Laboratory data

composition	elastic constant C55 (measured) [GPa]
CdSe (hexagonal, 298 K)	13.17
Na0.47Ca0.53Al1.53Si2.47O8 (plagioclase, twinned natural crystal, treated as monoclinic)	33
NaMgF3 (perovskite, 298 K)	45
KAlSi3O8 (microcline, 298 K)	23.8